The conduction band of SrIn2O4 lies 3.6 eV above its valence band. CsInTe2 is known to have a band gap of approximately 2.16 eV.